Experimental results

## Si (diamond cubic, 300 K)
Lab-measured results
thermal conductivity: 150 W/(m K)

## Cu0.706Zn0.294 (293 K)
Lab-measured results
thermal conductivity: 111 W/(m K)